Measured properties

[lab-measured] Li2SnS3 (for Li): activation energy of ionic conduction = 0.59 eV
[lab-measured] PbBr2 (503 to 603 K): activation energy of ionic conduction = 0.71 eV
[lab-measured] Li0.33La0.55TiO3 (for Li): activation energy of ionic conduction = 0.28 eV
[lab-measured] La0.9Sr0.1Ga0.8Mg0.2O2.85 (perovskite, extrinsic, acceptor-doped, for O): activation energy of ionic conduction = 1.13 eV
[lab-measured] PbCl2 (extrinsic, not characteristic of the lattice, for Cl): activation energy of ionic conduction = 0.47527 eV
[lab-measured] Li4SiO4 (for Li): activation energy of ionic conduction = 0.74 eV
[lab-measured] KCl (extrinsic): activation energy of ionic conduction = 0.51 eV
[lab-measured] La9YbSi6O27 (P63/m, ceramic, apatite, total conductivity including grain boundaries, from sigma*T Arrhenius fit, for O): activation energy of ionic conduction = 0.98 eV
[lab-measured] Li7P3S11 (glass-ceramic, for Li): activation energy of ionic conduction = 0.18 eV
[lab-measured] YF3 (polycrystal, orthorhombic, nanocrystalline, ball-milled; DC conductivity times T, for F): activation energy of ionic conduction = 0.84 eV
[lab-measured] TlBr (polycrystal, 448 to 568 K): activation energy of ionic conduction = 0.8 eV
[lab-measured] NaBrO3 (extrinsic, impurity-induced cation vacancies, from log conductivity vs 1/T, for Na, 323 to 435 K): activation energy of ionic conduction = 0.4 eV
[lab-measured] SrZr0.9Sc0.1O3 (proton conduction, nominal oxygen content (oxygen deficient), for H): activation energy of ionic conduction = 0.59 eV
[lab-measured] Na3Zr2Si2PO12 (monoclinic, for Na): activation energy of ionic conduction = 0.24 eV
[lab-measured] La10Si5.6Fe0.4O26.8 (P63/m, apatite, for O, 873 to 1073 K): activation energy of ionic conduction = 0.74 eV
[lab-measured] LiI (613 to 693 K): activation energy of ionic conduction = 1.05 eV
[lab-measured] NaBr (from fit of sigma, not sigma T, 823 to 1008 K): activation energy of ionic conduction = 1.78 eV
[lab-measured] NaBrO3 (323 to 435 K): activation energy of ionic conduction = 0.46 eV
[lab-measured] Li3.25Ge0.25P0.75S4 (for Li): activation energy of ionic conduction = 0.21 eV
[lab-measured] LiI (intrinsic, high-temperature range, 523 to 623 K): activation energy of ionic conduction = 0.92033 eV
[lab-measured] Ca(OH)2 (protonic, anomalous region II just before dehydration, H2-saturated Pd electrodes, for H): activation energy of ionic conduction = 2.2 eV
[lab-measured] Sr0.53La0.47F2.47 (fluorite, for F): activation energy of ionic conduction = 0.68 eV
[lab-measured] Na2CoP1.5As0.5O7 (for Na): activation energy of ionic conduction = 0.56 eV
[lab-measured] Ag2Hg0.25S0.5I1.5 (for Ag): activation energy of ionic conduction = 0.14 eV
[lab-measured] Cs3H(SeO4)2 (conductivity quoted at 190 C, for H): activation energy of ionic conduction = 0.36 eV
[lab-measured] Pb0.875Th0.125F2.25 (for F): activation energy of ionic conduction = 0.32 eV
[lab-measured] Th0.93Ca0.07O1.93 (ceramic, fluorite, total conductivity in air, below 1100 C, for O): activation energy of ionic conduction = 1.19 eV
[lab-measured] CuI (α, 675 to 875 K): activation energy of ionic conduction = 0.2 eV
[lab-measured] NaBr (723 to 973 K): activation energy of ionic conduction = 1.68 eV
[lab-measured] NaCl (rock salt, for Na): activation energy of ionic conduction = 1.75 eV
[lab-measured] Na3P0.62As0.38S4 (for Na): activation energy of ionic conduction = 0.256 eV
[lab-measured] Li3.4Si0.4P0.6S4 (thio-LiSICON, for Li): activation energy of ionic conduction = 0.28 eV